NH4Cl (solid, 298 K) by measurement -> cohesive energy 1779.4 kJ/mol
Pb (standard atomisation enthalpy at 298 K, 298.15 K) by measurement -> cohesive energy 193.9 kJ/mol
Mn (α, standard enthalpy of atomisation, 298 K) by measurement -> cohesive energy 283 kJ/mol
Rh (heat of atomization) by measurement -> cohesive energy 557 kJ/mol
Na2CrO4 (enthalpy of atomisation at 298.15 K, 298.15 K) by measurement -> cohesive energy 2950.1 kJ/mol
Zn (enthalpy of atomisation at 298 K, not 0 K, 298 K) by measurement -> cohesive energy 130.42 kJ/mol
Ca (enthalpy of atomization at room temperature, 298 K) by measurement -> cohesive energy 178 kJ/mol
Bi (standard enthalpy of atomization at 25 C, most stable form, 298 K) by measurement -> cohesive energy 208 kJ/mol
La (standard sublimation enthalpy, not 0 K) by measurement -> cohesive energy 431 kJ/mol
Te (sublimation enthalpy at 298 K, 298 K) by measurement -> cohesive energy 196.6 kJ/mol
C (graphite, atomization energy) by measurement -> cohesive energy 716.7 kJ/mol
Pb (sublimation enthalpy to atoms at 298 K, 298 K) by measurement -> cohesive energy 195.1 kJ/mol
U (sublimation enthalpy) by measurement -> cohesive energy 530 kJ/mol
Li (standard atomisation enthalpy at 298 K, 298.15 K) by measurement -> cohesive energy 155.1 kJ/mol
TiB2 by measurement -> cohesive energy 1860 kJ/mol
Mg (sublimation enthalpy, standard state) by measurement -> cohesive energy 149 kJ/mol
Re (sublimation enthalpy to atoms) by measurement -> cohesive energy 774 kJ/mol
Mg (enthalpy of atomization) by measurement -> cohesive energy 146 kJ/mol
Cd (standard atomization enthalpy) by measurement -> cohesive energy 113 kJ/mol
Na (standard sublimation enthalpy) by measurement -> cohesive energy 107 kJ/mol
In (enthalpy of atomization at 298 K, 298 K) by measurement -> cohesive energy 243.3 kJ/mol
Sb (standard enthalpy of atomisation) by measurement -> cohesive energy 254 kJ/mol
Mo (standard sublimation enthalpy) by measurement -> cohesive energy 658 kJ/mol
Ho (standard enthalpy of atomization) by measurement -> cohesive energy 301 kJ/mol
Li (enthalpy of atomisation at 298 K, not 0 K, 298 K) by measurement -> cohesive energy 159.3 kJ/mol
C (graphite, atomisation enthalpy at 25 C, 298 K) by measurement -> cohesive energy 716.7 kJ/mol
Sc (heat of vaporisation at 0 K) by measurement -> cohesive energy 376 kJ/mol
Al (enthalpy of atomization) by measurement -> cohesive energy 324 kJ/mol
Tm (standard enthalpy of atomization, 298 K) by measurement -> cohesive energy 232.2 kJ/mol
Cs (atomization enthalpy at 0 K, 0 K) by measurement -> cohesive energy 78 kJ/mol
Mo (enthalpy of atomisation at 298 K, not 0 K, 298 K) by measurement -> cohesive energy 658.1 kJ/mol
Ho (hcp, atomization enthalpy at 298.15 K, not 0 K, 298.15 K) by measurement -> cohesive energy 301 kJ/mol